Experiments find that InAs (at 826.6 nm, derived from ellipsometric n and k, 300 K) has a reflectance of 33.7 %. Experiments find that Cu3AsS4 (Pmn21, at 400 nm, enargite, R1, minimum, polarised) has a reflectance of 27.5 %. Experiment gives Cu (film, at 10000 nm, fresh vacuum-deposited surface) a reflectance of 98.8 %. Experiment gives Au (film, at 220 nm, freshly evaporated mirror coating) a reflectance of 27.5 %. Experiments find that FeSbS (at 546 nm, gudmundite, R1, lower principal reflectance, in air) has a reflectance of 51.5 %. Experiment gives Pd (at 550 nm) a reflectance of 65 %. Experiments find that Bi (at 660 nm, native bismuth, maximum reflectance Rg of polished section) has a reflectance of 72 %. Experiments find that Mo (at 700 nm, polished, 294 K) has a reflectance of 56 %. Experiment gives AgBiTe2 (at 640 nm, volynskite, R2, maximum for anisotropic grain) a reflectance of 55.6 %. Experiment gives Fe3O4 (at 625 nm, magnetite, mean of many measurements on natural ore, in air, unpolarised) a reflectance of 19.9 %. Experiment gives Rh (film, at 400 nm, vacuum-sublimed surface) a reflectance of 76 %. Experiment gives Re (at 248 nm, mainly polished surfaces, 298 K) a reflectance of 56 %. Experiment gives Be (at 10330 nm, 298 K) a reflectance of 98.2 %. Experiments find that CuFeS2 (at 420 nm, chalcopyrite, minimum) has a reflectance of 16 %. Experiment gives Cu (film, at 10000 nm, normal incidence, mirror coating) a reflectance of 98.9 %. Experiments find that NiAs2 (Pbca, at 580 nm, pararammelsbergite, R2 of anisotropic section) has a reflectance of 60 %. Experiments find that Cd (at 700 nm, polished surface, 293 K) has a reflectance of 75 %. Experiment gives NaCl (at 206.6 nm) a reflectance of 7.4 %. Experiment gives Mn (at 254 nm) a reflectance of 46 %. Experiments find that Ag5Te3 (P6/mmm, at 400 nm, stützite, R1, polished section) has a reflectance of 41.4 %. Experiments find that Ag (film, at 650 nm, freshly evaporated mirror coating) has a reflectance of 98.8 %. Experiments find that Ni (film, at 385 nm, electrolytically deposited, normal incidence) has a reflectance of 49.6 %. Experiments find that Sb2AsS2 (at 580 nm, pääkkönenite, R2, polished section, higher of two polarisations) has a reflectance of 46.3 %. Experiments find that Ag (film, at 400 nm) has a reflectance of 93.9 %.